Values from experiment

Experiments find that PbSO4 (Pnma, at 686.7 nm, anglesite, middle principal value, 293 K) has a refractive index of 1.8734.